Experimental results

ErRh4B4 | lab-measured | superconducting temperature 8.15 K
Ti0.30Zr0.22Nb0.48 (as-cast) | lab-measured | superconducting temperature 8.9 K
ThIr (Cmcm, CrB type, oC8) | lab-measured | superconducting temperature 0.37 K
MoRe3 (A12) | lab-measured | superconducting temperature 9.89 K
YBa2Cu3O7 (optimum hole doping, oxygen content 7-x) | lab-measured | superconducting temperature 92 K
Nb3Au0.7Pt0.3 (Pm-3n, A15, annealed 2 weeks at 750 C, ordered) | lab-measured | superconducting temperature 12.9 K
Ga (film, vapor-quenched onto substrate below 10 K) | lab-measured | superconducting temperature 8.4 K
Cu1.75Mo6S8 (triclinic, low copper limit of phase) | lab-measured | superconducting temperature 9.9 K
Li0.8Ti2.2O3.95 | lab-measured | superconducting temperature 11.1 K
TlBa2Ca3Cu4O11 (nominal formula, oxygen content variable) | lab-measured | superconducting temperature 125 K
Nb3Al (Pm-3n, A15, before irradiation) | lab-measured | superconducting temperature 16 K
Rb2KC60 (fcc, sample 2 of 2, nominal composition) | lab-measured | superconducting temperature 26.4 K
ThTl3 | lab-measured | superconducting temperature 0.87 K
Mo6NdS8 (R-3, Mo6PbS8 type) | lab-measured | superconducting temperature 3.6 K
CoU6 (I4/mcm, D2_c) | lab-measured | superconducting temperature 2.29 K
Ir3Y (hR13 (Be3Nb type)) | lab-measured | superconducting temperature 3.5 K